Measured properties

compound & method & refractive index \\
\hline
Na4MgV10O28(H2O)24 (P-1, at 589 nm, huemulite, greatest principal value) & experiment & 1.742 \\
Tl2Zn(SO4)2(H2O)6 (at 589 nm, monoclinic, least principal value) & experiment & 1.5934 \\